Laboratory data

According to lab measurements, CeO2 (Fm-3m, fluorite, regression of lattice parameter data, value at 0 C, 273 K) has a unit cell of a = 5.41 Å. In the laboratory, In (tetragonal, 295 K) shows a unit cell of a = 4.583 Å, c = 4.936 Å. In the laboratory, Y0.948Tm0.052Se (Fm-3m, rock-salt) shows a unit cell of a = 5.719 Å. According to lab measurements, LiGa (cubic) has a unit cell of a = 6.202 Å. According to lab measurements, Rb3C60 (Fm-3m, powder, fcc, 300 K) has a unit cell of a = 14.42 Å. In the laboratory, MnCO3 (R-3c, calcite type) shows a unit cell of a = 4.773 Å, c = 15.642 Å. In the laboratory, CuSbS2 (chalcostibite) shows a unit cell of a = 6.021 Å, b = 3.799 Å, c = 14.509 Å. In the laboratory, CdSbS2Cl (orthorhombic) shows a unit cell of a = 9.585 Å, b = 3.991 Å, c = 12.443 Å.